Laboratory data

composition, source, standard entropy [J/(mol K)]
CrCl3 (298 K), experimental, 123.1
CaCO3 (298 K), experimental, 88
SrI2 (orthorhombic), experimental, 159
Na2CrO4 (298 K), experimental, 176.61